formula, source, bulk modulus [GPa]
"Si (Fd-3m, diamond)", lab-measured, 99
Li, lab-measured, 10.2